compound & method & linear thermal expansion coefficient [10⁻⁶/K] \\
\hline
Sn (313 K) & experiment & 22.34 \\
Y0.2Sr0.8V0.9Al0.1O3 (oxygen-nonstoichiometric (3-delta), in 10% H2-N2, 300 to 1223 K) & experiment & 15 \\
Nb (800 K) & experiment & 8.2 \\
Ge (cubic, 298 K) & experiment & 5.8 \\
Al6Si2O13 (mullite, average coefficient, in the basal plane) & experiment & 4.5 \\
NaBrO3 (493 K) & experiment & 46.5 \\
Zn (polycrystal, hot-rolled, across the rolling grain, 298 K) & experiment & 23 \\
Ti2AlC (211 MAX phase, along c) & experiment & 9.2 \\
CdCO3 (otavite, along c, 293 to 593 K) & experiment & 22.7 \\
Pd (Fm-3m, fcc) & experiment & 10.6 \\
TiNi (Pm-3m, austenite (B2, CsCl type), shape-memory alloy) & experiment & 11 \\
Tl3AsSe3 (along c) & experiment & 18 \\